What is the energy gap of Rh₂Y₃? It has none, as it is a metal. E_g(CuYO₂) = 3.5 eV.